Experimental results

compound, source, nanoindentation hardness [GPa]
"AlCrNbSiTiVN6 (Fm-3m, film, NaCl type fcc, deposited at -100 V bias)", lab-measured, 42
"Al2O3 (amorphous, film, 500 nm thick deposited film)", lab-measured, 7